Laboratory data

[measured] K2SO4 (at 486 nm, orthorhombic, middle principal value): refractive index = 1.4992
[measured] CaAl2SiO6 (at 589 nm, clinopyroxene, least principal value): refractive index = 1.71
[measured] CuCN (at 589 nm, orthorhombic, middle principal value): refractive index = 1.8
[measured] Al2SiO5 (at 589 nm, sillimanite, least principal value): refractive index = 1.661
[measured] MgO (film, at 400 nm, thin buffer layer on Si): refractive index = 1.7266
[measured] Pt(NH3)2(NO2)2Br(OH) (isomer with NH3 trans to NO2, greatest principal value): refractive index = 1.881
[measured] Na1.24Ca2.76Al5.07Si6.93O24.69Cl0.31 (at 600 nm, scapolite, natural mineral, in the basal plane): refractive index = 1.5828
[measured] ZnSe (at 589 nm, 293 K): refractive index = 2.6113